## Ge (373.2 K)
Measured results
thermal conductivity: 0.465 W/(cm K)

## Au (highly purified specimen, 1000 K)
Measured results
thermal conductivity: 2.7 W/(cm K)